As measured, MgO (infrared material) is found to have a refractive index of 1.7.